Values from experiment

composition, source, bond length [Å]
"H2O (ice, hydrogen bond length, for O-O, 273 K)", measured, 2.765
"Gd (for Gd-Gd, 298 K)", measured, 3.58
"BaFe12O19 (P63/mmc, magnetoplumbite, octahedral Fe(4)-O(5), for Fe-O)", measured, 1.975
AlN (for Al-N), measured, 1.91
"Fe2SiO4 (Fd-3m, spinel, for Fe-O, 658 K)", measured, 2.145
"BaFeSi4O10 (gillespite, shorter of two Ba-O distances, for Ba-O)", measured, 2.73
"Lu (P63/mmc, hcp, for Lu-Lu, 298 K)", measured, 3.43
"NiF2 (rutile type, other two of the six M-X bonds, for Ni-F)", measured, 1.981
"PuMn2 (Fd-3m, Cu2Mg type, Pu-rich, for Pu-Pu)", measured, 3.157
"Sn (Fd-3m, α, gray tin, diamond, for Sn-Sn, 291 K)", measured, 2.803